[experimental] Cu (film, at 600 nm): refractive index = 0.46
[experimental] RbH2PO4 (at 750 nm, tetragonal, in the basal plane): refractive index = 1.5021
[experimental] Cs2Mg(CrO4)2(H2O)6 (at 589 nm, least principal value): refractive index = 1.6369
[experimental] PbCl2 (Pnma, at 671 nm, cotunnite, least principal value): refractive index = 2.1788
[experimental] Tl2Mn(SeO4)2(H2O)6 (at 589 nm, least principal value): refractive index = 1.6276
[experimental] Rb2GeF6 (at 589 nm, least principal value): refractive index = 1.3898
[experimental] Al6(PO4)5(OH)3(H2O)23 (at 589 nm, vashegyite, greatest principal value): refractive index = 1.482
[experimental] Mg3(OH)4Si2O5 (at 589 nm, middle principal value): refractive index = 1.543
[experimental] ZrO2 (P21/c, at 589 nm, baddeleyite, least principal value): refractive index = 2.136
[experimental] Ca(B(OH)4)2 (P-1, at 589 nm, frolovite, middle principal value): refractive index = 1.572
[experimental] MnSn(OH)6 (P42/n, at 589 nm, tetrawickmanite, along c): refractive index = 1.72
[experimental] MnO(OH) (P21/c, at 589 nm, manganite, least principal value): refractive index = 2.25
[experimental] BaCa4Si16O36(OH)2(H2O)10 (Cmcm, at 589 nm, macdonaldite, least principal value): refractive index = 1.518
[experimental] CaCO3 (powder, pigment, single average value): refractive index = 1.57
[experimental] Ag3AsS3 (proustite, along c): refractive index = 2.54
[experimental] Fe5(PO4)4(OH)2(H2O)2 (P2/c, at 589 nm, giniite, middle principal value): refractive index = 1.803
[experimental] Nb (at 918 nm): refractive index = 1.76
[experimental] AlSb (F-43m, sphalerite, average between LO phonon and gap (n infinity), 298 K): refractive index = 3.14
[experimental] LiAlSi4O10 (P2/c, at 589 nm, petalite, greatest principal value): refractive index = 1.516
[experimental] InAs (zero-frequency limit, electronic part only, 298 K): refractive index = 3.44
[experimental] Na2ZrSiO5 (at 589 nm, orthorhombic, least principal value): refractive index = 1.741
[experimental] K6Ce4(SO4)9(H2O)8 (at 589 nm, least principal value): refractive index = 1.534
[experimental] CuSO4(H2O)5 (P-1, at 589 nm, chalcanthite, middle principal value): refractive index = 1.5337
[experimental] Be3Al2Si6O18 (at 589 nm, beryl, mean refractive index of birefringent crystal): refractive index = 1.56